Experimental results

formula	refractive index (experimental)
SmCl3(H2O)6 (P2/c, at 589 nm, middle principal value)	1.6
Si (polycrystal, at 193 nm, polysilicon)	0.97
CaNa2P2O7(H2O)4 (Pc, at 589 nm, canaphite, greatest principal value)	1.5
Al2O3 (at 589 nm, in the basal plane, 293 K)	1.8
Mg1.750Fe0.250SiO4 (Pnma, at 589 nm, olivine, natural crystal, Fe includes minor Mn, middle principal value)	1.7
LiIO3 (at 632.8 nm, along c, 298 K)	1.7
Na2HAsO4(H2O)7 (at 535 nm, middle principal value)	1.5
Al2Si4O10(OH)2 (at 589 nm, pyrophyllite, middle principal value)	1.6
(NH4)2SiF6 (at 589 nm, bararite, hexagonal, along c)	1.4
Si (Fd-3m, diamond)	3.4
Fe3Al2(SiO4)3 (Ia-3d, at 589 nm, garnet, pure synthetic end member)	1.8
ZnS (infrared ATR crystal)	2.2
BaF2 (emission peak 310 nm)	1.5
CaSO4 (Cmcm, at 430.8 nm, anhydrite, least principal value)	1.6
Fe4As2O11 (P-1, at 589 nm, angelellite, greatest principal value)	2.4
Ca6(H2O)6Mn9O6(PO4)9(H2O)3 (Cc, at 589 nm, robertsite, greatest principal value)	1.8
BeO (long-wavelength limit, n infinity)	1.7
Au (film, at 600 nm, evaporated mirror coating)	0.2
Na5.7Al5.7Si10.3O32(H2O)12 (zeolite P, tetragonal, mean index)	1.5
CuCl (F-43m, at 532 nm, zincblende)	2
BeAl2O4 (at 589 nm, chrysoberyl, alexandrite variety, trace Cr, greatest principal value)	1.8
Na2Si2O5 (P21/c, at 589 nm, natrosilite (β), greatest principal value)	1.5
TiO2 (I41/amd, at 550 nm, anatase, mean refractive index)	2.5
Cu3(AsO4)2 (at 589 nm, greatest principal value)	2
Cu2(SO4)O (at 589 nm, dolerophanite, middle principal value)	1.8
Pb8As2O13(H2O)0.5 (at 589 nm, single value for birefringent crystals, 293 K)	2.2
LiYF4 (I41/a, at 600 nm, scheelite, in the basal plane)	1.4
Ca3Al2O6(CaCO3)(H2O)11 (at 589 nm, calcium aluminate monocarbonate hydrate, hexagonal, along c)	1.5
CoSi2 (Fm-3m, film, at 1550 nm, fluorite, thin film grown by MBE)	1.3
Mg0.86Fe0.14SiO3 (at 589 nm, orthopyroxene (bronzite), least principal value)	1.7
Al2O3 (infrared)	1.6
BeSO4(H2O)4 (at 415.4 nm, along c, 298 K)	1.4